Reported measurements

By experiment, one obtains for Sr0.75Ba0.25Nb2O6 (at 633 nm, r33, unclamped, absolute value) a Pockels coefficient of 1340 pm/V.